formula	refractive index (lab-measured)
NH4H2PO4 (at 550 nm, in the basal plane)	1.522
K2Si2O5(H2O) (at 589 nm, middle principal value)	1.5
PbMoO4 (at 435.84 nm, along c, 292.65 K)	2.3901
Si (Fd-3m, diamond structure, long-wavelength limit, below the gap, 300 K)	3.4
SiO2 (amorphous, silica glass)	1.457
CdTe (near band gap, long-wavelength side, 300 K)	2.8
NH4H2PO4 (tetragonal, 298 K)	1.52
Cr (at 620 nm)	3.48
Cu(UO2)2(PO4)2(H2O)8 (P4/nmm, at 640 nm, metatorbernite, along c)	1.622
FeCO3 (R-3c, at 589 nm, siderite, pure FeCO3, in the basal plane)	1.875
Na0.2Ca0.8Al1.8Si2.2O8 (at 589 nm, plagioclase (bytownite), middle principal value)	1.572
GaSe (at 5300 nm, along c, 293 K)	2.46
CaPd(CN)4(H2O)5 (at 541 nm, orthorhombic, middle principal value)	1.605
TbPO4 (at 589 nm, along c)	1.866
KCl (at 2500 nm)	1.5
LiNbO3 (R3c, at 420 nm, 0.5 wt% MgO added, in the basal plane, 353 K)	2.417
Pb2CuCl2(OH)4 (P4mm, at 589 nm, diaboleite, along c)	1.85
Gd3Ga5O12 (Ia-3d, garnet, laser crystal)	1.943
CdTe (at 1400 nm)	2.75
NaCl (Fm-3m, at 80000 nm, rock salt)	3.1
Sr5(PO4)3Cl (at 589 nm, along c)	1.664
Cu2Pb5(SO4)3CO3(OH)6 (at 589 nm, caledonite, single value)	1.866
AgI (printed as n_e)	2.22
C (Fd-3m, at 643 nm, diamond, 287 K)	2.4109